Experimental results

- LiTaO3 ((0-110) face, long edge of indenter along [0001], along c, 298 K): Knoop hardness (measured) 9.7 GPa
- C (Fd-3m, diamond, type Ia, dynamic loading, approximate, 1073 K): Knoop hardness (measured) 60 GPa
- SiC (ceramic, α, load 0.98 N, pressureless sintered, 3.10 g/cm3): Knoop hardness (measured) 23.7 GPa
- ZrO2 ((010) face, monoclinic, load above 1 N, along [101]): Knoop hardness (measured) 9.4 GPa